E_g(CaNbO₂N) = 2.0 eV. NbBe₁₂ has no band gap: it is a metal.